Values from experiment

formula & method & Young's modulus [GPa] \\
\hline
Mg (hcp) & experiment & 44.7 \\
SiC (α) & experiment & 457 \\
Na (cubic, 298 K) & experiment & 4.81 \\
TaC0.994 (polycrystal, 298 K) & experiment & 537 \\
Al2O3 & experiment & 421 \\
Ca (low reliability, 293 K) & experiment & 19.6 \\
Fe2O3 (hematite, approximate) & experiment & 200 \\
In (298 K) & experiment & 10 \\
Ta (Hill average of single-crystal elastic constants, 300 K) & experiment & 186.1 \\
Zr (modulus in tension) & experiment & 99.3 \\
Ti50Cu25Ni22Sn3 (amorphous) & experiment & 98 \\
Ca & experiment & 20.7 \\